Values from experiment

[experimental] BaSe: cohesive energy = 800 kJ/mol
[experimental] W (atomization enthalpy at 298 K, 298 K): cohesive energy = 849 kJ/mol
[experimental] Cs (sublimation enthalpy at 298 K, 298 K): cohesive energy = 79 kJ/mol
[experimental] Ce (enthalpy of atomisation at 298 K, 298 K): cohesive energy = 420 kJ/mol
[experimental] Nb (atomisation enthalpy at 298.15 K, 298 K): cohesive energy = 726 kJ/mol
[experimental] Zn (heat of atomisation): cohesive energy = 131 kJ/mol
[experimental] Gd (enthalpy of atomisation at 298.15 K, 298.15 K): cohesive energy = 398 kJ/mol
[experimental] K (Im-3m, bcc, standard enthalpy of atomization at 298 K, 298 K): cohesive energy = 89 kJ/mol